Reported measurements

[lab-measured] GaAs ((100) face, MBE As-covered surface, with Al): Schottky barrier for electrons = 0.727 eV
[lab-measured] ZnO (chemically cleaned, with Au): Schottky barrier for electrons = 0.67 eV
[lab-measured] GaP (on one {111} polar face, (111) or (-1-1-1) not identified; ion-pumped evaporation, with Au): Schottky barrier for electrons = 1.27 eV
[lab-measured] Si ((100) face, n-type, epitaxial, with NiSi2): Schottky barrier for electrons = 0.48 eV
[lab-measured] Si (n-type, with Ni): Schottky barrier for electrons = 0.67 eV
[lab-measured] Si ((111) face, n-type, type B 1x1 interface, with CoSi2): Schottky barrier for electrons = 0.69 eV
[lab-measured] SiC (P63mc, (000-1) face, 6H, n-type, C-face, as-deposited contact, with Ti): Schottky barrier for electrons = 1 eV
[lab-measured] Si (n-well in 0.13 um CMOS process, with CoSi2): Schottky barrier for electrons = 0.52 eV
[lab-measured] Al0.48In0.52As (2.4e+16 carriers per cm³, n-type, with Al): Schottky barrier for electrons = 0.617 eV
[lab-measured] Si (n-type Si, with VSi2): Schottky barrier for electrons = 0.64 eV
[lab-measured] GaAs (approximate, unannealed contact, with Pt): Schottky barrier for electrons = 0.9 eV
[lab-measured] ZnO (film, mean barrier height, laterally fluctuating barrier, extrapolated to 0 K, with Pd): Schottky barrier for electrons = 1.1 eV
[lab-measured] GaAs (with ErP0.6As0.4): Schottky barrier for electrons = 0.88 eV
[lab-measured] Si (n-type, with NiSi): Schottky barrier for electrons = 0.67 eV
[lab-measured] ZnSe (film, (100) face, n-type, Ag deposited from partially ionized beam, final Fermi level below conduction band minimum, with Ag): Schottky barrier for electrons = 1.05 eV
[lab-measured] Si (amorphous, film, undoped hydrogenated a-Si by PECVD, assumed mobility and density of states, ideality factor 1.34, with Pd): Schottky barrier for electrons = 1 eV